Laboratory data

Researchers measured SnSe2 and found that its unit cell is c = 6.13 Å.